Reported measurements

composition & method & volume thermal expansion coefficient [10⁻⁶/K] \\
\hline
MgO (Fm-3m, periclase, 1300 K) & experiment & 47 \\
H2O (ice I, near 0 C, 273 K) & experiment & 153 \\
W (293 K) & experiment & 14 \\
KTaO3 (cubic perovskite, 1000 K) & experiment & 27 \\
H2O (ice I, 153 to 173 K) & experiment & 71 \\
CrO3 (mean over range, 90 to 195 K) & experiment & 170 \\
NaAlSi3O8 (plagioclase) & experiment & 34 \\
CsCl (Pm-3m, CsCl structure) & experiment & 138 \\